Laboratory data

IrB1.15 (tetragonal, theoretical density) by measurement -> density 16.73 g/cm³
FeS (298 K) by measurement -> density 4.7 g/cm³
Ca3Al2SO4(OH)2F8(H2O)2 (C2/c, creedite, calculated from X-ray cell) by measurement -> density 2.738 g/cm³
Al (fcc, 273 to 373 K) by measurement -> density 2.6985 g/cm³
Se (monoclinic (red)) by measurement -> density 4.5 g/cm³
Ta4.5Si by measurement -> density 12.86 g/cm³
V3B2 (tetragonal, theoretical (X-ray) density) by measurement -> density 5.75 g/cm³
Li2GeO3 (orthorhombic, 293 K) by measurement -> density 3.5 g/cm³